Band gap
- Cr5Si3: 0 eV
- Na2Cr3As3: 0 eV